[lab-measured] WO3 (approximate value, 298 K): electron mass = 0.9 m_e
[lab-measured] Si: electron mass = 0.32 m_e
[lab-measured] GaAs (4.2 K): electron mass = 0.0665 m_e
[lab-measured] CdTe (F-43m, zincblende): electron mass = 0.093 m_e
[lab-measured] CdTe (band mass, corrected for polaron coupling): electron mass = 0.09 m_e
[lab-measured] InSb (5.4e+15 carriers per cm³, n-type, at Fermi level 7.88 meV above band edge, 4.2 K): electron mass = 0.014 m_e
[lab-measured] Ag2Se: electron mass = 0.32 m_e
[lab-measured] SiC (P63mc, 6H): electron mass = 0.61 m_e